Reported measurements

SO3 (195 K) by measurement -> density 2.285 g/cm³
MgCl2(H2O)6 (bischofite) by measurement -> density 1.569 g/cm³
Fe2O3 (hexagonal) by measurement -> density 5.2 g/cm³
CuFeS2 (chalcopyrite, approximate) by measurement -> density 4.2 g/cm³